Reported measurements

| formula | melting point [°C], experimental |
|---|---|
| Xe (Fm-3m, fcc) | -112 |
| LiBr (Fm-3m, NaCl type) | 547 |